Measured properties

| compound | unit cell, experimental |
|---|---|
| Nb2O5 (T, orthorhombic) | a = 6.19 Å |
| Cs2MnCl4 (I4/mmm, powder, α, K2NiF4 type, along c) | c = 16.88 Å |
| Ca5(PO4)3F (P63/m, apatite) | a = 9.36 Å, c = 6.88 Å |
| PbCl2 (C23) | a = 4.53 Å, b = 7.61 Å, c = 9.03 Å |
| PbCr2Se4 (hexagonal) | c = 3.648 Å |
| V70.1Cr4.9Si25 (Pm-3n, Cr3Si type) | a = 4.709 Å |
| H2O (cubic ice, condensed from vapour at low temperature, 83 K) | a = 6.37 Å |
| PbSc0.5667W0.2833Ti0.15O3 (Fm-3m, powder, perovskite, B-site ordered, doubled perovskite cell; temperature not stated (20 K or 290 K)) | a = 8.099 Å |
| CoMo2Sb2O10 | a = 27.392 Å, b = 5.774 Å, c = 5.002 Å |
| Ca2SiO4 (γ) | a = 5.082 Å, b = 11.225 Å, c = 6.78 Å |
| LiMn0.333Ni0.333Co0.333O2 (R-3m, powder, layered alpha-NaFeO2 type) | a = 2.857 Å, c = 14.217 Å |
| MgSiO3 (perovskite) | a = 4.779 Å |